Fe2O3 (α) | measured | Néel temperature 955 K
Mn3Pt (atomically ordered) | measured | Néel temperature 473 K
CoAl2O4 (spinel) | measured | Néel temperature 4.8 K
GdH3 | measured | Néel temperature 3.3 K
Mn0.25Cr0.75Sb | measured | Néel temperature 570 K
CePt5 (P6/mmm, CaCu5 type) | measured | Néel temperature 1 K
HoCo2Ge2 (I4/mmm) | measured | Néel temperature 8 K
V5S8 (monoclinic, NiAs-derived) | measured | Néel temperature 30 K
DyCu2Si2 | measured | Néel temperature 11 K
Rb2FeF5 | measured | Néel temperature 8 K
ZnCr2Se4 (Fd-3m, ordered phase to antiferromagnetic transition) | measured | Néel temperature 22 K
DyBa2Cu3O7 (rare-earth sublattice ordering, for Dy) | measured | Néel temperature 0.95 K
LuFeO3 (orthorhombic, Fe sublattice ordering, hydrothermal sample) | measured | Néel temperature 623 K
BiFeO3 (perovskite) | measured | Néel temperature 645 K
Mn | measured | Néel temperature 95 K
FeF2 (crystalline) | measured | Néel temperature 78 K